Reported measurements

composition & method & work of adhesion [J/m²] \\
\hline
MgO ((100) face, liquid metal, from contact angle, with Pb, 873 K) & experiment & 0.097 \\
B4C (liquid metal, nonreactive, with Sn, 1323 K) & experiment & 0.145 \\
SiC (liquid metal, nonreactive, with Sn, 1323 K) & experiment & 0.145 \\
B4C (liquid metal, with Ni, 1773 K) & experiment & 1.845 \\
BN (cubic, liquid metal, in vacuum, with Ag, 1273 K) & experiment & 0.16 \\
TiO2 ((110) face, solid metal particles, ultrahigh vacuum, with Au) & experiment & 0.54 \\
SiC (ceramic, liquid metal with 0.9 at% Si, reaction-bonded SiC, with Ge, 1293 K) & experiment & 0.031 \\
BN (cubic, liquid alloy, Cu + 10 wt.% Sn, in vacuum, with Cu0.944Sn0.056, 1223 K) & experiment & 0.29 \\
SiO2 (liquid metal, in Ar, with Pb, 1198 K) & experiment & 0.218 \\
C ((111) face, diamond, liquid metal, natural face, roughness Ra 0.010-0.013 um, with Cu, 1373 K) & experiment & 0.36 \\
C (graphite, liquid metal, with Fe, 1823 K) & experiment & 3.06 \\
C (graphite, liquid alloy, with Ag0.99Ti0.01, 1273 K) & experiment & 1.81 \\
C (graphite, liquid metal, with Ga, 1273 K) & experiment & 0.17 \\
C (graphite, liquid metal, with Pb) & experiment & 0.075 \\
Al2O3 (sapphire, liquid metal, in vacuum, with Ni0.9865Cr0.0135, 1773 K) & experiment & 1.17 \\
C (graphite, liquid metal, with Cu, 1373 K) & experiment & 0.3 \\